Values from experiment

Cu0.9769Mn0.0231 (290 K) | lab-measured | Young's modulus 126 GPa
NaCl | lab-measured | Young's modulus 37 GPa
Al (polycrystal, drawn rod) | lab-measured | Young's modulus 71 GPa
Ca0.179Zr0.821O1.821 (cubic stabilized zirconia, 9 wt% CaO) | lab-measured | Young's modulus 210 GPa
Mo (monofilament, along fibre) | lab-measured | Young's modulus 320 GPa
Al (reinforcement filament or whisker) | lab-measured | Young's modulus 76 GPa
ZrSi2 (orthorhombic) | lab-measured | Young's modulus 270 GPa
Ir (298 K) | lab-measured | Young's modulus 530 GPa
C (film, diamond, nanocrystalline) | lab-measured | Young's modulus 967 GPa
ZrO2 (ceramic, typical structural ceramic, 298 K) | lab-measured | Young's modulus 205 GPa
Ni (polycrystal, magnetically saturated, quasi-isotropic, 433 K) | lab-measured | Young's modulus 222 GPa
Fe (annealed) | lab-measured | Young's modulus 221 GPa
Si3N4 (average value, 298 K) | lab-measured | Young's modulus 304 GPa
Ti2SC (polycrystal, along [10-10]) | lab-measured | Young's modulus 316 GPa
AlN (whisker) | lab-measured | Young's modulus 340 GPa
Tb (hcp) | lab-measured | Young's modulus 58 GPa